Values from experiment

formula	thermal conductivity (experimental) [W/(m K)]
AlAs (F-43m, sphalerite, 300 K)	84
GeTe (750 K)	3.7
SiO2 (amorphous, silica glass, 1273 K)	2.5
Ga2O3 (β, Co-doped, along [100], 298 K)	13